- Fe3Al (ordered superlattice): Curie temperature (measured) 750 K
- ErFe10Cr2 (I4/mmm, ThMn12 type): Curie temperature (measured) 475 K